[measured] Ag0.3Zn0.7 (hcp): elastic constant C44 = 41 GPa
[measured] KCl (80 K): elastic constant C44 = 6.6 GPa
[measured] MgO(Al2O3)3.5 (spinel, 293 K): elastic constant C44 = 159 GPa
[measured] Al (extrapolated to 0 K, 0 K): elastic constant C44 = 32 GPa